Values from experiment

## CeRh (CrB type)
Lab-measured results
unit cell: b = 10.986 Å

## Cu0.857Ge0.143 (P63/mmc, ξ, Mg type)
Lab-measured results
unit cell: a = 2.58 Å, c = 4.21 Å

## K0.01Na0.86Ca1.94Fe0.88Mg2.80Al3.33Cr0.22Si5.78O22(OH)2 (powder, amphibole, natural crystal, microprobe composition)
Lab-measured results
unit cell: a = 9.843 Å, b = 17.97 Å, c = 5.298 Å

## LaTiO3 (orthorhombic perovskite (GdFeO3 type), 10 K)
Lab-measured results
unit cell: a = 5.63 Å, b = 5.584 Å, c = 7.901 Å

## NiP3 (NiP3 type, annealed at 700 C, with NiP2)
Lab-measured results
unit cell: a = 7.821 Å

## KNiF3 (Pm-3m, cubic perovskite)
Lab-measured results
unit cell: a = 4.015 Å

## Dy3Ru4Ge13 (Pm-3n, Pr3Rh4Sn13 type)
Lab-measured results
unit cell: a = 8.951 Å

## Na2Cu(SO4)2(H2O)2 (kroehnkite)
Lab-measured results
unit cell: a = 5.79 Å, b = 12.61 Å, c = 5.49 Å

## KGeH3 (Fm-3m, NaCl type)
Lab-measured results
unit cell: a = 7.245 Å

## LuGaZn7O10 (R-3m, (1,7)-type)
Lab-measured results
unit cell: a = 3.307 Å, c = 72.01 Å

## Na3Mn(PO4)(CO3) (sidorenkite)
Lab-measured results
unit cell: a = 8.979 Å, b = 6.729 Å, c = 5.15 Å

## As2S3 (As2S3 type (D5_f))
Lab-measured results
unit cell: a = 12.191 Å, b = 9.577 Å, c = 4.256 Å

## ZnAl6(PO4)4(OH)8(H2O)4 (faustite, triclinic)
Lab-measured results
unit cell: a = 7.419 Å, b = 7.629 Å, c = 9.905 Å

## BaFe2Si2O7 (andremeyerite)
Lab-measured results
unit cell: a = 7.488 Å, b = 13.785 Å, c = 7.085 Å

## Te (selenium type)
Lab-measured results
unit cell: a = 4.44 Å, c = 5.91 Å

## NaInBP2O8(OH) (monoclinic)
Lab-measured results
unit cell: a = 5.182 Å

## CeVO4 (I41/amd)
Lab-measured results
unit cell: a = 7.398 Å, c = 6.498 Å

## ErBa2Cu3O7 (orthorhombic 123)
Lab-measured results
unit cell: a = 3.832 Å

## Cs2Ta(O2)Cl5 (Fm-3m, K2PtCl6 type)
Lab-measured results
unit cell: a = 10.25 Å

## Sr3LaTa3O12 (R-3m, 12-layer perovskite)
Lab-measured results
unit cell: a = 5.655 Å, c = 27.245 Å

## Cs0.5Rb0.5CoF3 (P63/mmc, 6L hexagonal perovskite)
Lab-measured results
unit cell: a = 5.987 Å, c = 14.512 Å

## K2Ga2Sb3 (monoclinic)
Lab-measured results
unit cell: a = 14.743 Å, b = 7.185 Å, c = 16.584 Å

## InN (P63mc, wurtzite)
Lab-measured results
unit cell: a = 3.539 Å, c = 5.708 Å

## FeAs (AsCo type (Pna2_1))
Lab-measured results
unit cell: a = 5.442 Å, b = 6.028 Å, c = 3.373 Å

## Ca(Ho0.5Nb0.5)O3 (monoclinic)
Lab-measured results
unit cell: a = 4.02 Å, b = 4.02 Å, c = 4.02 Å

## MnBi (high-temperature hexagonal, about 15% of Mn on interstitial sites, 663 K)
Lab-measured results
unit cell: a = 4.38 Å, c = 6 Å

## NdHg2 (P-3m1, CeCd2 type)
Lab-measured results
unit cell: a = 4.904 Å, c = 3.52 Å

## MgTm2S4 (Fd-3m, spinel)
Lab-measured results
unit cell: a = 10.958 Å

## SmFeAsO0.8F0.2 (P4/nmm, ZrCuSiAs type)
Lab-measured results
unit cell: a = 3.934 Å, c = 8.468 Å

## BaFe18O27 (W-type hexagonal ferrite)
Lab-measured results
unit cell: a = 5.88 Å, c = 32.85 Å

## TaS2 (hexagonal)
Lab-measured results
unit cell: a = 3.32 Å

## Hf2Be17 (R-3m, Nb2Be17 type)
Lab-measured results
unit cell: a = 7.494 Å, c = 10.93 Å